{"formula": "Pt (973 K)", "source": "experimental", "thermal conductivity [W/(m K)]": 74}
{"formula": "Mo (2273 K)", "source": "experimental", "thermal conductivity [W/(m K)]": 80}
{"formula": "Mg (173 K)", "source": "experimental", "thermal conductivity [W/(m K)]": 180}
{"formula": "Si (298 K)", "source": "experimental", "thermal conductivity [W/(m K)]": 148}
{"formula": "(Y0.2Nd0.2Sm0.2Eu0.2Yb0.2)4Al2O9 (ceramic, monoclinic)", "source": "experimental", "thermal conductivity [W/(m K)]": 1.5}
{"formula": "Al2O3 (ceramic, corrected to zero porosity, 873 K)", "source": "experimental", "thermal conductivity [W/(m K)]": 9.1}
{"formula": "CrB2 (zero porosity, 293 K)", "source": "experimental", "thermal conductivity [W/(m K)]": 22}
{"formula": "Cu (300 K)", "source": "experimental", "thermal conductivity [W/(m K)]": 402}
{"formula": "H2 (solid, para + 0.5% ortho, 4 K)", "source": "experimental", "thermal conductivity [W/(m K)]": 200}
{"formula": "Be (273 to 373 K)", "source": "experimental", "thermal conductivity [W/(m K)]": 222}
{"formula": "In0.914Pb0.086 (approximate, composition from weight percent, 194 K)", "source": "experimental", "thermal conductivity [W/(m K)]": 41}
{"formula": "Al (commercial-purity Al 99.5%)", "source": "experimental", "thermal conductivity [W/(m K)]": 235}
{"formula": "MgSiN2 (ceramic)", "source": "experimental", "thermal conductivity [W/(m K)]": 22}
{"formula": "S (polycrystal, 200 K)", "source": "experimental", "thermal conductivity [W/(m K)]": 0.36}
{"formula": "Ba0.38Co4Sb12 (filled skutterudite, minimum versus Ba filling)", "source": "experimental", "thermal conductivity [W/(m K)]": 2.5}
{"formula": "Au (electrodeposited, 298 K)", "source": "experimental", "thermal conductivity [W/(m K)]": 296}